Laboratory data

By experiment, one obtains for Hf2Si (incongruent) a melting point of 2083 °C.
By experiment, one obtains for Sn3As2 a melting point of 596 °C.
By experiment, one obtains for TmI3 a melting point of 1021 °C.
By experiment, one obtains for Ca3Ti2O7 (incongruent) a melting point of 1750 °C.
Measurements on ZrCl4 yield a melting point of 437 °C.
Measurements on MoF5 yield a melting point of 70 °C.
By experiment, one obtains for P (white (yellow) phosphorus) a melting point of 44.2 °C.
By experiment, one obtains for Sr8Al10Si36 (Pm-3n, type I clathrate, approximate) a melting point of 1000 °C.
Measurements on Zr yield a melting point of 1852 °C.
Measurements on NaBr (Fm-3m, NaCl type) yield a melting point of 750 °C.
Measurements on SO3 (α (six-membered ring trimer)) yield a melting point of 17 °C.
By experiment, one obtains for Ba a melting point of 725 °C.
Measurements on Al6Si2O13 (mullite, incongruent, peritectic) yield a melting point of 1810 °C.
By experiment, one obtains for WC a melting point of 2747 °C.
Measurements on SiSBr2 yield a melting point of 93 °C.
Measurements on KIBr2 yield a melting point of 60 °C.
Measurements on Si (Fd-3m, cubic) yield a melting point of 1417 °C.
By experiment, one obtains for PoBr4 (cubic, in bromine vapour) a melting point of 330 °C.
Measurements on MnTe (congruent) yield a melting point of 1165 °C.
Measurements on Mg2Si (congruent) yield a melting point of 1100 °C.
By experiment, one obtains for Cu3Sn (approximate, after solid-state transition at 676 C) a melting point of 700 °C.
By experiment, one obtains for PuF3 (hexagonal, tysonite type) a melting point of 1425 °C.
Measurements on Hg3Te2BrI (incongruent) yield a melting point of 522 °C.
By experiment, one obtains for TlCl (Pm-3m, CsCl type) a melting point of 431 °C.
Measurements on Ca(ReO4)2 yield a melting point of 934 °C.
Measurements on (NPCl2)6 yield a melting point of 91 °C.
By experiment, one obtains for W a melting point of 3427 °C.
By experiment, one obtains for Gd4GeO8 (incongruent, with decomposition) a melting point of 1650 °C.
By experiment, one obtains for CoAl (CsCl type) a melting point of 1628 °C.
By experiment, one obtains for AlAs (F-43m, sphalerite) a melting point of 1700 °C.
By experiment, one obtains for CsAlBr4 a melting point of 340 °C.
Measurements on RuB1.1 (hexagonal) yield a melting point of 1500 °C.